In the laboratory, Re (293 K) shows a Young's modulus of 460 GPa.

According to lab measurements, Zr (298 K) has a Young's modulus of 95.1 GPa.

In the laboratory, SiC (ceramic, sintered) shows a Young's modulus of 331 GPa.

According to lab measurements, Al2O3 (ceramic, 99.5% Al2O3) has a Young's modulus of 390 GPa.